In the laboratory, Ge (apparent enthalpy, irradiated n-type, for divacancy) shows a defect level below the conduction band of 0.29 eV.